Fe (purity at least 99.9%, 100 K) | experimental | thermal conductivity 1.32 W/(cm K)
Ge (Fd-3m, diamond, 298 K) | experimental | thermal conductivity 0.59 W/(cm K)